Reported measurements

TaC0.80 by measurement -> Seebeck coefficient -17.8 μV/K
W (Im-3m, bcc, 273 K) by measurement -> Seebeck coefficient 0.5 μV/K
TaGe0.5Si1.5 by measurement -> Seebeck coefficient 17 μV/K
Dy (300 K) by measurement -> Seebeck coefficient -1.8 μV/K
Pr (polycrystal, approximate, 60 K) by measurement -> Seebeck coefficient -4.5 μV/K
SrTi0.8Nb0.2O3 (film, n-type degenerate, 100 nm thick, printed as absolute value, 298 K) by measurement -> Seebeck coefficient -108 μV/K
Pt (273 K) by measurement -> Seebeck coefficient -4.2 μV/K
Rb (273 K) by measurement -> Seebeck coefficient -9.47 μV/K
Bi2Se3 (film, 7.4e+19 carriers per cm³, n-type, layered hexagonal platelet PLD film, 298 K) by measurement -> Seebeck coefficient -75.8 μV/K
Ru (older Pb reference scale, 200 K) by measurement -> Seebeck coefficient -1.5 μV/K
Lu (older Pb reference scale, along b, 300 K) by measurement -> Seebeck coefficient -8 μV/K
Y (300 K) by measurement -> Seebeck coefficient -0.7 μV/K
Bi1.2Sb0.8Te3 (2.3e+19 carriers per cm³, p-type, in the basal plane, 298 K) by measurement -> Seebeck coefficient 156 μV/K
Zn by measurement -> Seebeck coefficient 1.5 μV/K
Sm4Bi3 (298 K) by measurement -> Seebeck coefficient 40 μV/K
PbSe (p-type, hole density similar to 4e19 per cm3, approximate, 300 K) by measurement -> Seebeck coefficient 60 μV/K